compound & method & unit cell \\
\hline
Sn0.4Sb0.6 (rhombohedrally distorted NaCl type) & experiment & a = 4.32 Å, c = 10.77 Å \\
Nb6Cl12I2 (Pa-3) & experiment & a = 12.58 Å \\
YBa2Cu3O7 (oxygen-deficient, O7-delta) & experiment & c = 11.68 Å \\
MnS (Fm-3m, α, B1, above Néel temperature) & experiment & a = 5.22 Å \\
ZnMnGaO4 (Fd-3m, cubic spinel) & experiment & a = 8.32 Å \\
NaCl & experiment & a = 5.58 Å \\
Zn0.65Ge0.35Co0.7Mn1.3O4 (spinel, solid solution at the cubic-tetragonal composition boundary, 298 K) & experiment & a = 8.39 Å \\
Li3As (P63/mmc, Na3As type) & experiment & a = 4.39 Å, c = 7.81 Å \\
Zn(OH)1.5(N3)0.5 (hydroxyazide III, single-layer lattice) & experiment & a = 6.38 Å, c = 7 Å \\
AuZn8 (ε hP2) & experiment & a = 2.82 Å \\
Pb2As2S5 (dufrenoysite) & experiment & a = 7.9 Å, b = 25.74 Å, c = 8.37 Å \\
MgB2 (P6/mmm, AlB2 type) & experiment & a = 3.08 Å, c = 3.52 Å \\
Cu0.57Al0.43 (ζ2, monoclinic) & experiment & a = 7.07 Å, b = 4.08 Å, c = 10.02 Å \\
Ni4Sn (tetragonal, structure uncertain) & experiment & a = 5.11 Å, c = 4.88 Å \\
Ca0.5Al1.5Si10.5O0.5N15.5 (trigonal) & experiment & a = 7.82 Å, c = 5.68 Å \\
Sr2CdWO6 (double perovskite) & experiment & a = 5.75 Å, b = 5.82 Å, c = 8.15 Å \\
HoPo (Fm-3m, NaCl type, 298 K) & experiment & a = 6.2 Å \\
Ru (hcp) & experiment & a = 2.71 Å \\
CaSO4(H2O)2 (gypsum) & experiment & a = 5.68 Å, b = 15.18 Å, c = 6.51 Å \\
CdS (P63mc, greenockite (wurtzite)) & experiment & a = 4.15 Å, c = 6.73 Å \\
Na3Sb (P63/mmc, DO18) & experiment & a = 5.37 Å, c = 9.52 Å \\
VH2 (γ, fcc dihydride) & experiment & a = 4.24 Å \\
P4O10 (orthorhombic) & experiment & a = 8.14 Å, b = 16.3 Å, c = 5.26 Å \\
Na3(VO)(PO4)(HPO4) & experiment & a = 9.64 Å, b = 6.41 Å, c = 6.26 Å \\